Laboratory data

Experiments find that Pt3Zr (hP16) has a unit cell of a = 5.64 Å.

Experiment gives TlBr (cubic) a unit cell of a = 3.99 Å.

Experiments find that PrMnO3 (orthorhombic perovskite (GdFeO3 type)) has a unit cell of b = 5.787 Å, c = 7.575 Å.

Experiment gives CaAl4Si2O10(OH)2 (margarite, 2M mica, monoclinic) a unit cell of a = 5.13 Å.